composition, source, piezoelectric coefficient d31 [pC/N]
"BaTiO3 (effective, [111]-poled multidomain, 20 um domains, along [111], 298 K)", experimental, -103
"BaTiO3 (effective, [111]-poled multidomain, 40 um domains, along [111], 298 K)", experimental, -98
"BaTiO3 (ceramic, poled at 123 C and cooled in field, 298 K)", experimental, -46
"(PbMg0.3333Nb0.6667O3)0.67(PbTiO3)0.33 (multidomain, poled)", experimental, -1300
"BaTiO3 (tetragonal, effective, [111]-poled multidomain, 80 um domains, along [111], 298 K)", experimental, -85